## CuInS2 (A exciton energy plus exciton binding energy, In-rich p-type, photoluminescence, 4.2 K)
Measured results
band gap: 1.55 eV

## Te2Br (electrical conductivity vs temperature)
Measured results
band gap: 0.6 eV

## SnO2 (P42/mnm, rutile, 298 K)
Measured results
band gap: 3.62 eV

## GaTe (0 K)
Measured results
band gap: 1.8 eV

## Pb0.8Sn0.2Te (Fm-3m, NaCl type, direct, at L, 300 K)
Measured results
band gap: 0.2 eV

## GaS (indirect, approximate one-photon absorption edge, 298 K)
Measured results
band gap: 2.3 eV

## ZnS (direct, 300 K)
Measured results
band gap: 3.66 eV

## CdS (direct, bulk value)
Measured results
band gap: 2.42 eV

## MgO (Fm-3m, rock-salt)
Measured results
band gap: 7.5 eV

## PbBi2Te4 (approximate)
Measured results
band gap: 0.2 eV

## GaN (P63mc, wurtzite, direct, 300 K)
Measured results
band gap: 3.25 eV

## SiC (3C, 298 K)
Measured results
band gap: 2.3 eV